Values from experiment

According to lab measurements, Ce2(SeO4)3 (orthorhombic) has a density of 4.45 g/cm³.
In the laboratory, (MnO)0.237(ZnO)0.236(Fe2O3)0.527 (ceramic, hot-pressed, porosity below 0.1%) shows a density of 5.1 g/cm³.
According to lab measurements, KNO3 (Pnma, α, orthorhombic, G0_2) has a density of 2.109 g/cm³.
In the laboratory, Al2O3 (R-3c, ruby, Cr-doped (ruby)) shows a density of 4 g/cm³.
According to lab measurements, Ti70Ni30 (amorphous) has a density of 5.54 g/cm³.
According to lab measurements, Fe3(PO4)2(H2O)8 (vivianite) has a density of 2.68 g/cm³.
In the laboratory, Mn (γ, face-centered tetragonal, γ phase stabilized at room temperature, 293 K) shows a density of 7.21 g/cm³.
According to lab measurements, Li (at STP) has a density of 0.534 g/cm³.
In the laboratory, HgTe (F-43m, sphalerite, 298 K) shows a density of 8.0855 g/cm³.
According to lab measurements, Ni3Si (Pm-3m, β1, AuCu3 type) has a density of 7.87 g/cm³.
In the laboratory, Li1.58Ag0.42ZnSnS4 (orthorhombic, calculated from X-ray cell) shows a density of 3.526 g/cm³.
According to lab measurements, Mg0.6Fe0.4SiO3 (orthorhombic pyroxene (hypersthene)) has a density of 3.51 g/cm³.
According to lab measurements, Ce3Cl(SiS4)2 (monoclinic) has a density of 3.904 g/cm³.
According to lab measurements, KAl3(SO4)2(OH)6 (alunite) has a density of 2.71 g/cm³.
In the laboratory, ThSi shows a density of 9.03 g/cm³.
According to lab measurements, RbIn(SO4)2(H2O)12 has a density of 2.107 g/cm³.
In the laboratory, Pd0.472Cu0.528 shows a density of 10.4 g/cm³.
In the laboratory, ZnSe (F-43m, zincblende) shows a density of 5.262 g/cm³.
In the laboratory, Sr (specific gravity relative to water, 293 K) shows a density of 2.6 g/cm³.
In the laboratory, Cu (native metal) shows a density of 8.9 g/cm³.
In the laboratory, Na4Mg3(PO4)2(P2O7) (Pna21, calculated from X-ray cell) shows a density of 2.847 g/cm³.
According to lab measurements, Ba3(CrO4)2 (hexagonal, 298 K) has a density of 5.25 g/cm³.
In the laboratory, C (diamond, 298 K) shows a density of 3.515 g/cm³.
In the laboratory, VS4 (C2/c, patronite, calculated from cell) shows a density of 2.834 g/cm³.